HgTe (F-43m, zincblende, at k = 0) by measurement -> electron mass 0.027 m_e